Measured properties

Experiment gives Fe3(PO4)2(H2O)8 (vivianite) a unit cell of a = 10.086 Å, b = 13.441 Å, c = 4.703 Å.
Experiments find that ZrC has a unit cell of a = 4.7 Å.
Experiments find that InFeZn7O10 (R-3m, (1,7)-type) has a unit cell of a = 3.279 Å, c = 72.85 Å.
Experiments find that UO2CO3(H2O) (blatonite) has a unit cell of a = 15.79 Å, c = 23.93 Å.
Experiments find that TlYbTe2 (monoclinic) has a unit cell of a = 7.71 Å, b = 17.42 Å, c = 4.27 Å.
Experiment gives ScCl a unit cell of a = 3.473 Å, c = 26.71 Å.
Experiments find that SiO2 (Fd-3m, high-cristobalite) has a unit cell of a = 7.13 Å.
Experiments find that BeCu (γ′, tetragonal, intermediate phase during precipitation) has a unit cell of a = 2.79 Å, c = 2.54 Å.